Experimental results

| composition | formation enthalpy [kJ/mol], measured |
|---|---|
| Al2O3 (R-3c, α, corundum, 298 K) | -1669 |
| AgIO3 (298 K) | -171.1 |
| CaSO4(H2O)0.5 (β, fine crystals, 298 K) | -1574.7 |
| SiO2 (α-quartz, 298 K) | -910.4 |